composition, source, density [g/cm³]
"VO (crystal contains vacancies, below X-ray density)", lab-measured, 5.92
SO2 (82 K), lab-measured, 1.928
BeP2, lab-measured, 2.49
NiAl, lab-measured, 5.88
SnO2 (tetragonal), lab-measured, 6.99
"SiO2 (amorphous, vitreous silica, unirradiated)", lab-measured, 2.1994
CoTiO3, lab-measured, 5
YBa2Cu3O7 (theoretical density of ideal crystal), lab-measured, 6.37
Ag0.899Pd0.101, lab-measured, 10.6
"SiO2 (middle tridymite (hexagonal), phase stable at 117-163 C)", lab-measured, 2.242
"Er (hexagonal, 293 K)", lab-measured, 9.062
"La (Im-3m, γ, body-centered cubic, high-temperature phase, stable above 1150 K)", lab-measured, 5.97
YH2, lab-measured, 4.3
"Pb4FeSb6S14 (jamesonite, natural mineral, specific gravity)", lab-measured, 5.56
"TlClO4 (Pnma, orthorhombic (H2 type))", lab-measured, 4.89
XeF6 (IV), lab-measured, 3.73
CoF2 (298 K), lab-measured, 4.46
Au (1000 K), lab-measured, 19
"AlF3(H2O)3 (beta, tetragonal)", lab-measured, 2.09
NaAlSi2O6 (jadeite (pyroxene)), lab-measured, 3.32
HfN, lab-measured, 13.9
Cd2P2O7, lab-measured, 4.886
(NH4)12Cu2Si2Mo18O66(H2O)14 (P-1), lab-measured, 2.91
"Ca2CuAl(AsO4)(AsO3(OH))2(OH)2(H2O)5 (joteite, calculated from X-ray cell)", lab-measured, 3.056
"Li2ZnGeS4 (α, orthorhombic)", lab-measured, 2.922
"As (gray, 298 K)", lab-measured, 5.727
Gd2(SO4)3 (287.6 K), lab-measured, 4.139
"Al (Fm-3m, fcc, printed as specific gravity)", lab-measured, 2.699
Si3N4 (theoretical full density), lab-measured, 3.18
"NH4Al(SO4)2(H2O)12 (Pa-3, tschermigite, calculated from X-ray cell)", lab-measured, 1.642
"ZnSnP2 (I-42d, chalcopyrite, from lattice constants)", lab-measured, 4.53
VBe12, lab-measured, 2.35